Reported measurements

- Nb: electron–phonon coupling constant (experimental) 1.16
- Cd3Mg (ordered hcp, approximate, from point-contact EPI function): electron–phonon coupling constant (experimental) 0.33
- Nb0.2Mo0.8 (Im-3m, bcc, McMillan): electron–phonon coupling constant (experimental) 0.33
- V3Ga (Pm-3n, A15): electron–phonon coupling constant (experimental) 0.91
- Ti: electron–phonon coupling constant (experimental) 0.36
- Tl: electron–phonon coupling constant (experimental) 0.8
- Tl (tunnelling): electron–phonon coupling constant (experimental) 0.795
- Nb0.203Mo0.282Ru0.336Rh0.076Pd0.103 (P63/mmc, hcp): electron–phonon coupling constant (experimental) 0.66
- Be (empirical value): electron–phonon coupling constant (experimental) 0.24
- Al (crystalline state): electron–phonon coupling constant (experimental) 0.39
- Nb3Sb (Pm-3n, A15): electron–phonon coupling constant (experimental) 0.3
- Ga (amorphous, tunnelling): electron–phonon coupling constant (experimental) 2.25